composition, source, bond length [Å]
"Hg2.82AsF6 (mean repeat in incommensurate Hg chains, from diffuse sheets, for Hg-Hg, 298 K)", experimental, 2.67